composition, source, melting point [°C]
SiHBr3, measured, -73
"Ca3SiO5 (rhombohedral, approximate)", measured, 2070
"Pd4B (incongruent, approximate composition)", measured, 1138
Cr23C6 (approximate), measured, 1580
NH4(HF2) (solid), measured, 126.2
"Rb2O3 (I-43d, Th3P4 type)", measured, 489
ZrBr4 (under elevated pressure), measured, 450
K0.5Na0.5Cl (solid solution at melting minimum), measured, 663
"FeAl3 (monoclinic, incongruent (peritectic))", measured, 1160
"LaBa2Cu3O7 (incongruent (peritectic decomposition), in air, oxygen content nominal)", measured, 1080
"CaAl2Si2 (congruent, approximate)", measured, 940
P2O5 (tetragonal), measured, 580